Si (for divacancy) was studied experimentally, and its defect level above the valence band equals 0.21 eV.

Ge (acceptor, low concentration, for Pt) was studied experimentally, and its defect level above the valence band equals 0.5 eV.

Si (hole trap, after annealing at 225 C, for vacancy-Fe-vacancy complex (VFeV)) was studied experimentally, and its defect level above the valence band equals 0.34 eV.

As measured, SiC (P63mc, 4H, acceptor, Si site, for B) is found to have a defect level above the valence band of 0.35 eV.

As measured, SiC (R3m, 15R, acceptor, one of several inequivalent sites, for Ga) is found to have a defect level above the valence band of 0.3 eV.

GaAs (simple acceptor, for Ge) was studied experimentally, and its defect level above the valence band equals 0.038 eV.

Si (acceptor, optical ionization energy, for Al) was studied experimentally, and its defect level above the valence band equals 0.069 eV.

SiC (4H, acceptor, Si site, for B) was studied experimentally, and its defect level above the valence band equals 0.35 eV.

As measured, Si (donor, heat-treatment centre attributed mostly to Fe, for Fe) is found to have a defect level above the valence band of 0.4 eV.

As measured, GaN (P63mc, wurtzite, acceptor, on N site, for C) is found to have a defect level above the valence band of 0.89 eV.

As measured, Si (donor, +/0 transition, for divacancy) is found to have a defect level above the valence band of 0.2 eV.

GaAs (acceptor, hole trap HO2 related to Ga on As site, Si-doped Ga-rich LEC crystal, for Ga antisite) was studied experimentally, and its defect level above the valence band equals 0.23 eV.

GaP (F-43m, zincblende, isoelectronic trap, for Bi) was studied experimentally, and its defect level above the valence band equals 0.038 eV.

Si (donor, for P) was studied experimentally, and its defect level above the valence band equals 1.1 eV.

Si (donor, +/0 transition, for divacancy) was studied experimentally, and its defect level above the valence band equals 0.22 eV.

As measured, Ge (acceptor, for Al) is found to have a defect level above the valence band of 0.011 eV.